Measurements on Pb2RhF7 (monoclinic) yield a monoclinic angle β of 90.94 °.
By experiment, one obtains for Fe6Ge4Li (monoclinic) a monoclinic angle β of 113.94 °.
Measurements on Fe3Se4 (monoclinic, I2/m setting, 371 K) yield a monoclinic angle β of 91.51 °.
By experiment, one obtains for YNbO4 (M (monoclinic)) a monoclinic angle β of 94.32 °.
Measurements on Tm2LiGe4 (powder, mP8-Tm2LiGe4 type) yield a monoclinic angle β of 104.21 °.
By experiment, one obtains for Pd2As (α) a monoclinic angle β of 94 °.
Measurements on Ba(VO)2(PO4)2 yield a monoclinic angle β of 92.757 °.
By experiment, one obtains for SiO2 (coesite, undoped, about 32 ppmw H2O, 298 K) a monoclinic angle β of 120.29 °.
By experiment, one obtains for Cu3(AsO4)2 (lammerite) a monoclinic angle β of 111.72 °.
By experiment, one obtains for FeSbSe (arsenopyrite type, 298 K) a monoclinic angle β of 113 °.
Measurements on Yb2Si2O7 (powder, β (keiviite)) yield a monoclinic angle β of 101.98 °.
By experiment, one obtains for BaSnS2 (monoclinic) a monoclinic angle β of 97.058 °.
By experiment, one obtains for Mn5(SiO4)2(OH)2 (alleghanyite) a monoclinic angle β of 108.64 °.
Measurements on WO3 (powder, monoclinic) yield a monoclinic angle β of 90.9 °.
By experiment, one obtains for VF4 a monoclinic angle β of 59.7 °.
Measurements on Mn0.47Mo1.06V0.94O6 (brannerite type) yield a monoclinic angle β of 112 °.